{"formula": "FeF3 (P6/mmm, hexagonal tungsten bronze, for Fe)", "source": "lab-measured", "ordered moment [μB]": 4.07}
{"formula": "La0.6Sr0.4FeO2.962 (powder, quenched from 900 C, for Fe, 10 K)", "source": "lab-measured", "ordered moment [μB]": 2.64}
{"formula": "YFe10V2 (I4/mmm, ThMn12 type, 8f site, for Fe, 298 K)", "source": "lab-measured", "ordered moment [μB]": 1.16}
{"formula": "YCo5 (P6/mmm, CaCu5 type, 2c site, for Co)", "source": "lab-measured", "ordered moment [μB]": 1.77}
{"formula": "HoCo2B2C (for Ho, along [110])", "source": "lab-measured", "ordered moment [μB]": 7.2}
{"formula": "HoNiO3 (P21/c, perovskite, Ni(2) site, for Ni)", "source": "lab-measured", "ordered moment [μB]": 0.6}
{"formula": "SrMnO3 (Pm-3m, cubic, for Mn, 77 K)", "source": "lab-measured", "ordered moment [μB]": 2.6}
{"formula": "KMnF3 (perovskite, for Mn)", "source": "lab-measured", "ordered moment [μB]": 5.1}
{"formula": "UPt3 (very weak order, possibly from crystalline imperfections, for U, along b)", "source": "lab-measured", "ordered moment [μB]": 0.02}
{"formula": "Ho3Fe5O12 (Ia-3d, garnet, for Ho)", "source": "lab-measured", "ordered moment [μB]": 8}
{"formula": "UAs (Fm-3m, NaCl type, type f1 magnetic phase, for U)", "source": "lab-measured", "ordered moment [μB]": 1.9}
{"formula": "Y6(Fe0.2Mn0.8)23 (powder, f1 site, sign gives direction, for Mn, 77 K)", "source": "lab-measured", "ordered moment [μB]": 0.69}